- PbSe (Fm-3m, rock-salt, direct, 4 K): band gap (experimental) 0.16 eV
- CdTe (direct): band gap (experimental) 1.47 eV
- Mg2NiH4 (powder, high-temperature cubic, resistivity and reflection): band gap (experimental) 1.68 eV
- Si0.7N0.3 (amorphous, film, plasma-deposited from SiH4 and NH3): band gap (experimental) 2.3 eV
- Si (Fd-3m, diamond, indirect): band gap (experimental) 1.16 eV
- Ga6Sb5Te (thermal gap, extrapolated to 0 K, conductivity, 0 K): band gap (experimental) 0.8 eV
- Ga2O3 (film, approximate): band gap (experimental) 4.9 eV
- CdSe (bulk macrocrystals): band gap (experimental) 1.73 eV
- BP (indirect, approximate): band gap (experimental) 2.1 eV
- CdS (direct, 298 K): band gap (experimental) 2.48 eV
- Si (Fd-3m, diamond, indirect, 4 K): band gap (experimental) 1.17 eV
- Cu2O (yellow exciton series limit, dipole-forbidden direct gap, exciton absorption spectroscopy, 4.2 K): band gap (experimental) 2.17 eV